Reported measurements

When Ge (acceptor, for Al) is measured, the defect level above the valence band is 10.8 meV. When GaP (acceptor, for Cu, 77 K) is measured, the defect level above the valence band is 580 meV. Researchers measured CdS (acceptor, shallower of two listed levels, for P) and found that its defect level above the valence band is 120 meV. Researchers measured Ge (nonhydrogenic acceptor, ionization energy, for Zn) and found that its defect level above the valence band is 32.98 meV. Researchers measured GaP (acceptor, Ga site, for Cd) and found that its defect level above the valence band is 94 meV. When SiC (P63mc, 4H, acceptor, for Al, 4 K) is measured, the defect level above the valence band is 191 meV. Researchers measured Si (acceptor, for B) and found that its defect level above the valence band is 44.3 meV. Researchers measured GaAs (acceptor, MBE-grown, for Be) and found that its defect level above the valence band is 29 meV. When CdTe (acceptor, substitutional on Cd site, for Au) is measured, the defect level above the valence band is 263 meV. Researchers measured GaAs (boron on arsenic site, for B) and found that its defect level above the valence band is 78 meV. When Ge (acceptor, ionization energy, for Tl) is measured, the defect level above the valence band is 13.43 meV. When Ge (substitutional Cu acceptor, 0/- transition, enthalpy, for Cu) is measured, the defect level above the valence band is 41.3 meV. When GaAs (acceptor on Ga site, ground state, for Mg) is measured, the defect level above the valence band is 30 meV. When InSb (acceptor, singly negative centre Cu-, for Cu) is measured, the defect level above the valence band is 56 meV. Researchers measured GaAs (acceptor, for Mg) and found that its defect level above the valence band is 28 meV. Researchers measured Hg0.63Cd0.37Te (film, acceptor, for Hg vacancy) and found that its defect level above the valence band is 9.7 meV. When Ge (substitutional acceptor, for In) is measured, the defect level above the valence band is 11.99 meV. When SiC (acceptor, for Al) is measured, the defect level above the valence band is 216 meV. Researchers measured GaN (film, 8e+16 carriers per cm³, acceptor, Si codoped, NA 1.0e20, ND 6e19 cm-3, for Mg) and found that its defect level above the valence band is 110 meV. Researchers measured Si (acceptor, ionisation energy, for Al) and found that its defect level above the valence band is 68.5 meV.